Experiments find that InP (F-43m, zincblende, 300 K) has a thermal conductivity of 0.74 W/(cm K).

Experiment gives BeO (polycrystal, recommended values, 99.5% pure, 98% dense, 1000 K) a thermal conductivity of 0.47 W/(cm K).

Experiments find that In (polycrystal, rolled and annealed foil, 150 um thick, 350 K) has a thermal conductivity of 0.6 W/(cm K).

Experiments find that C (Fd-3m, polycrystal, diamond, CVD, 0.5 mm thick, 30 um grains, 298 K) has a thermal conductivity of 19.5 W/(cm K).

Experiments find that Cu (700 K) has a thermal conductivity of 3.77 W/(cm K).

Experiment gives Y3Al5O12 (Ia-3d, garnet, 293 K) a thermal conductivity of 0.107 W/(cm K).

Experiment gives Ca0.19Ba0.81TiO3 (specimen density 5.28 g/cm3, 335.2 K) a thermal conductivity of 0.0325 W/(cm K).

Experiments find that UO2.21 (ceramic, corrected to theoretical density; steam-sintered, cooled in steam, 333 K) has a thermal conductivity of 0.017 W/(cm K).

Experiments find that Zr (273 K) has a thermal conductivity of 0.23 W/(cm K).

Experiments find that CsI (360.7 K) has a thermal conductivity of 0.0095 W/(cm K).

Experiments find that TiO2 (273 K) has a thermal conductivity of 0.09 W/(cm K).

Experiment gives LaS (Fm-3m, ceramic, NaCl type, pressed and sintered powder, 303 K) a thermal conductivity of 0.28 W/(cm K).

Experiments find that Nb (at least 99.9% pure, 800 K) has a thermal conductivity of 0.613 W/(cm K).

Experiments find that GaAs (high resistivity) has a thermal conductivity of 0.46 W/(cm K).

Experiment gives SiC (P63mc, 2e+18 carriers per cm³, 4H, n-type, along c, 298 K) a thermal conductivity of 3.3 W/(cm K).

Experiments find that Al (99.996+% pure, 900 K) has a thermal conductivity of 2.13 W/(cm K).

Experiment gives Pt (99.999% pure, recommended value, 100 K) a thermal conductivity of 0.79 W/(cm K).

Experiment gives MoSi2 (tetragonal, 300 K) a thermal conductivity of 0.485 W/(cm K).

Experiments find that Cr (purity at least 99.9%, 100 K) has a thermal conductivity of 1.58 W/(cm K).

Experiments find that Fe3O4 (magnetite, annealed at 1500 K in CO/CO2, vacancy concentration 2e17 cm-3, 303.67 K) has a thermal conductivity of 0.07 W/(cm K).

Experiments find that AlN has a thermal conductivity of 3.3 W/(cm K).

Experiments find that Mo (1800 K) has a thermal conductivity of 0.94 W/(cm K).

Experiment gives GaSb (F-43m, zincblende) a thermal conductivity of 0.39 W/(cm K).

Experiment gives SiC (P63mc, 6H, n-type, N and Al impurities about 1e19 per cm3, in the basal plane, 130 K) a thermal conductivity of 13.5 W/(cm K).